Values from experiment

According to lab measurements, NaF (Fm-3m, film, NaCl structure, 200 K) has a zone-centre TO phonon of 254 cm⁻¹.
In the laboratory, In0.53Ga0.47As (zincblende, InAs-type mode, 298 K) shows a zone-centre TO phonon of 224 cm⁻¹.
According to lab measurements, CdSe (P63mc, wurtzite, E1) has a zone-centre TO phonon of 174 cm⁻¹.
In the laboratory, KI (table mostly at 300 K) shows a zone-centre TO phonon of 101 cm⁻¹.
In the laboratory, AgCl (290 K) shows a zone-centre TO phonon of 105.5 cm⁻¹.
In the laboratory, SrF2 (Fm-3m, fluorite, 80 K) shows a zone-centre TO phonon of 225 cm⁻¹.
In the laboratory, ZnSe (F-43m, zincblende, 300 K) shows a zone-centre TO phonon of 205 cm⁻¹.
According to lab measurements, LiF (table mostly at 300 K) has a zone-centre TO phonon of 308 cm⁻¹.
According to lab measurements, CdS (P63mc, wurtzite, E1) has a zone-centre TO phonon of 239 cm⁻¹.
In the laboratory, CdS (P63mc, wurtzite, E1, in the basal plane, 25 K) shows a zone-centre TO phonon of 242 cm⁻¹.
In the laboratory, Si (Fd-3m, diamond, 300 K) shows a zone-centre TO phonon of 508 cm⁻¹.
In the laboratory, TlCl (table mostly at 300 K) shows a zone-centre TO phonon of 63.7 cm⁻¹.
According to lab measurements, GaP (300 K) has a zone-centre TO phonon of 365.5 cm⁻¹.
According to lab measurements, NaF (table mostly at 300 K) has a zone-centre TO phonon of 239 cm⁻¹.
According to lab measurements, SrO has a zone-centre TO phonon of 231 cm⁻¹.
According to lab measurements, Si (reference peak used for calibration) has a zone-centre TO phonon of 520 cm⁻¹.
According to lab measurements, CdS0.015Se0.985 (E1, upper of two modes, in the basal plane) has a zone-centre TO phonon of 266 cm⁻¹.
According to lab measurements, NaCl (Fm-3m, film, NaCl structure, 90 K) has a zone-centre TO phonon of 177 cm⁻¹.
In the laboratory, NaCl (Fm-3m, rock salt) shows a zone-centre TO phonon of 165 cm⁻¹.
According to lab measurements, C (Fd-3m, diamond) has a zone-centre TO phonon of 1335 cm⁻¹.
According to lab measurements, GaN (P63mc, film, wurtzite, A1, Mg-doped, on sapphire) has a zone-centre TO phonon of 536 cm⁻¹.
In the laboratory, C (Fd-3m, diamond, first-order Raman shift) shows a zone-centre TO phonon of 1332 cm⁻¹.
In the laboratory, MnO (298 K) shows a zone-centre TO phonon of 268 cm⁻¹.
According to lab measurements, ZnO (P63mc, wurtzite, A1, bulk) has a zone-centre TO phonon of 379 cm⁻¹.
According to lab measurements, ZnO (P63mc, powder, wurtzite, A1, combustion powder calcined at 1200 C) has a zone-centre TO phonon of 378 cm⁻¹.
In the laboratory, ZnO (film, E1, film over-coated with a-Si:H at 200 C) shows a zone-centre TO phonon of 408.12 cm⁻¹.
According to lab measurements, MgO (Fm-3m, cubic, 298 K) has a zone-centre TO phonon of 402 cm⁻¹.
In the laboratory, ZnO (P63mc, film, wurtzite, E1, five-layer nanocrystalline film) shows a zone-centre TO phonon of 409.6 cm⁻¹.
According to lab measurements, AlP (F-43m, zincblende) has a zone-centre TO phonon of 439.4 cm⁻¹.
According to lab measurements, CdS0.77Se0.23 (E1, upper of two modes, in the basal plane) has a zone-centre TO phonon of 245.5 cm⁻¹.
In the laboratory, Si (bulk silicon, first-order Raman line, 300 K) shows a zone-centre TO phonon of 521.1 cm⁻¹.
In the laboratory, C (diamond, table mostly at 300 K) shows a zone-centre TO phonon of 1330 cm⁻¹.